Measurements on PbNb2O6 (free (constant stress), poled, along poling axis) yield a static permittivity of 225.
Measurements on BaTiO3 (tetragonal, unclamped, along c) yield a static permittivity of 129.
Measurements on HfO2 (film, 25 nm thick film, 298 K) yield a static permittivity of 18.5.
Measurements on BaTiO3 (ceramic, 3 at.% Li-doped, poled, free (eps33T), 96.9% dense) yield a static permittivity of 1744.
By experiment, one obtains for Al2O3 (ceramic, 99.6% alumina substrate, at 1 MHz, approximate) a static permittivity of 9.9.
By experiment, one obtains for LiNbO3 (point group 3m, along c) a static permittivity of 28.
Measurements on Y3Fe5O12 (garnet, microwave frequency) yield a static permittivity of 15.
By experiment, one obtains for LiTaO3 (clamped, along c) a static permittivity of 42.8.
Measurements on MgO (periclase, at 1 MHz) yield a static permittivity of 9.65.
Measurements on GaAs (microwave, resistivity 10^7 ohm cm) yield a static permittivity of 12.3.
By experiment, one obtains for KCl (powder, at 63 MHz, powder value converted to compact solid, 291 K) a static permittivity of 4.88.
Measurements on Sr0.50Ba0.50Nb2O6 (tungsten bronze, at 100 MHz, along c, 298 K) yield a static permittivity of 400.
By experiment, one obtains for TiTe3O8 (ceramic, at 4 GHz) a static permittivity of 36.
By experiment, one obtains for CdSe (P63mc, wurtzite, constant stress, along c) a static permittivity of 10.6.
Measurements on GaAs (F-43m, zincblende, clamped) yield a static permittivity of 13.2.
Measurements on CuGaS2 (clamped, along a) yield a static permittivity of 9.3.
Measurements on AlN (P63mc, wurtzite) yield a static permittivity of 9.4.
By experiment, one obtains for BeO (ceramic, density 2.92 g/cm3) a static permittivity of 7.2.
Measurements on PbS (Fm-3m, NaCl type, 300 K) yield a static permittivity of 172.
By experiment, one obtains for Bi12SiO20 a static permittivity of 47.
By experiment, one obtains for Pb(Yb0.275Nb0.275Ti0.45)O3 (perovskite, Zn-doped, along [001], 298 K) a static permittivity of 2600.
Measurements on MnNb2O6 (at 5 to 500 kHz, along b, 298 K) yield a static permittivity of 16.1.
By experiment, one obtains for ZnO (6mm, constant stress, in the basal plane, 298 K) a static permittivity of 9.26.
By experiment, one obtains for Ba3Nd3Ti5Ta5O30 (ceramic, tungsten bronze, at 1 MHz, sintered ceramic, 298 K) a static permittivity of 110.